Reported measurements

Measurements on AgBi (synthesized at about 40,000 atm) yield a superconducting temperature of 2.8 K.
Measurements on ZrB12 yield a superconducting temperature of 6 K.
Measurements on HoMo6S8 (Chevrel, zero field, sample-dependent, re-enters normal state at 0.6 K) yield a superconducting temperature of 1.3 K.
Measurements on Nb0.75Ti0.25 (solid solution) yield a superconducting temperature of 10 K.
Measurements on Ir2Y (Fd-3m, C15) yield a superconducting temperature of 2.2 K.
By experiment, one obtains for NbC0.75 (Fm-3m, NaCl type) a superconducting temperature of 1 K.
By experiment, one obtains for SrTiO3 (reduced (oxygen-deficient)) a superconducting temperature of 0.3 K.
By experiment, one obtains for Pb0.70Bi0.30 a superconducting temperature of 8.4 K.